Reported measurements

compound & method & superconducting temperature [K] \\
\hline
LaRu4As12 (filled skutterudite) & experiment & 10.45 \\